Values from experiment

- ClFO3 (solid): heat of fusion (experimental) 3.8 kJ/mol
- KF: heat of fusion (experimental) 28 kJ/mol
- K2SiO3: heat of fusion (experimental) 50 kJ/mol
- PH3 (I): heat of fusion (experimental) 1.1 kJ/mol
- Tl: heat of fusion (experimental) 4.1 kJ/mol
- Rb (bcc): heat of fusion (experimental) 2.2 kJ/mol
- FeCl3: heat of fusion (experimental) 43 kJ/mol
- AlSb: heat of fusion (experimental) 82 kJ/mol
- CO (solid): heat of fusion (experimental) 0.84 kJ/mol
- PbBr2: heat of fusion (experimental) 16 kJ/mol
- Sn: heat of fusion (experimental) 7.1 kJ/mol
- GaCl3: heat of fusion (experimental) 11 kJ/mol
- NaBrO3: heat of fusion (experimental) 28 kJ/mol
- SnCl2 (rhombic): heat of fusion (experimental) 13 kJ/mol
- Ba(PO3)2: heat of fusion (experimental) 57 kJ/mol
- Nb: heat of fusion (experimental) 28 kJ/mol
- KMg3AlSi3O10F2 (fluorphlogopite): heat of fusion (experimental) 309 kJ/mol
- CsOH: heat of fusion (experimental) 7.8 kJ/mol
- VO2: heat of fusion (experimental) 59 kJ/mol
- Fe: heat of fusion (experimental) 15 kJ/mol
- S (monoclinic): heat of fusion (experimental) 1.8 kJ/mol
- SbCl3: heat of fusion (experimental) 12 kJ/mol
- PbTl7: heat of fusion (experimental) 43 kJ/mol
- Ba(OH)2(H2O)8: heat of fusion (experimental) 95 kJ/mol